Reported measurements

compound, source, optical gap [eV]
"ZrS2 (1T, approximate, optical absorption)", experimental, 1.7
"Lu3Al5O12 (garnet, Ce3+-activated phosphor host)", experimental, 7.5
"Al0.25Ga0.75N (amorphous, film, from transmission cutoff near 300 nm, UV-visible transmission)", experimental, 4.1
"ZnO (film, Al-doped, sputtered in Ar at 250 C, Tauc plot, 298 K)", experimental, 3.4
As40S20Se40 (amorphous), experimental, 1.9
"As (amorphous, bulk glass, approximate)", experimental, 1.3
"Al0.86Ga0.14N (multiphoton absorption edge, two-color pump-probe spectroscopy)", experimental, 5.8
"Cs3Sb (film, fit of absorption to (hv-Eg)^1/2, probably upper limit of gap, optical absorption)", experimental, 1.7
"TiO2 (I41/amd, film, anatase, indirect; sputtered, slightly porous film, transmittance)", experimental, 3.3
"TiO2 (film, rutile, indirect, from α^1/2 vs E extrapolation, nanocrystalline 195 nm film, optical transmission)", experimental, 3.0
"ZnS (film, thinner MOCVD film, mixed hexagonal 2H and cubic 3C, optical absorption edge)", experimental, 3.7
"Ti0.994Ta0.006O1.977N0.023 (I41/amd, film, anatase, sputtered)", experimental, 3.1